formula & method & Poisson's ratio \\
\hline
U (α, sigma12, transverse strain along [010], along [100]) & experiment & 0.24 \\
Sn (body-centred tetragonal) & experiment & 0.33 \\
Ni (unmagnetised, soft, approximate value, 293 K) & experiment & 0.31 \\
Fe (99.9% Fe, 298 K) & experiment & 0.28 \\
Fe2SiO4 (isotropic, derived from measured elastic moduli, 500 K) & experiment & 0.34 \\
InP (F-43m, zincblende, transverse strain along [001], derived from measured elastic constants, along [010], 300 K) & experiment & 0.36 \\
Zr (298 K) & experiment & 0.34 \\
Nd3Ga5O12 (Ia-3d, garnet, Hill average of single-crystal elastic constants, 293 K) & experiment & 0.29 \\
Si3N4 (ceramic, hot-pressed, typical value) & experiment & 0.27 \\
W (298 K) & experiment & 0.28 \\
CaSO4 (anhydrite, isotropic polycrystal average) & experiment & 0.27 \\
Y2O3 (ceramic, Raytran yttria) & experiment & 0.29 \\
Ti & experiment & 0.33 \\
Si ((111) face) & experiment & 0.22 \\
S (amorphous, glassy, 273 K) & experiment & 0.38 \\
Ir (fcc, 293 K) & experiment & 0.26 \\
Pb (polycrystal, chemical lead, commercial purity, 298 K) & experiment & 0.44 \\
RbBr (polycrystal, 298 K) & experiment & 0.29 \\
NiTi (martensite, typical value for wire) & experiment & 0.33 \\
Si3N4 (ceramic, hot-pressed, representative value) & experiment & 0.27 \\
Mg (polycrystal, drawn, annealed) & experiment & 0.32 \\
Fe (220 K) & experiment & 0.29 \\
SiC (ceramic, α, sintered with B and C additives, about 98% dense) & experiment & 0.14 \\
Ag & experiment & 0.37 \\
Fe (isotropic solid, 293 K) & experiment & 0.28 \\
Al2O3 (typical value) & experiment & 0.26 \\
Ag (298 K) & experiment & 0.38 \\
Be (polycrystal, grade O-30H, contains minor BeO) & experiment & 0.08 \\
Cu6Sn5 (298 K) & experiment & 0.31 \\
AgBr (isotropic-solid value) & experiment & 0.4 \\
As2Se3 (amorphous) & experiment & 0.29 \\
Nb4AlC3 (413 MAX phase, parallel to basal planes, in the basal plane) & experiment & 0.22 \\